Experimental results

Sb (wire) | experimental | Young's modulus 77.911 GPa
Cd3P2 (polycrystal) | experimental | Young's modulus 81 GPa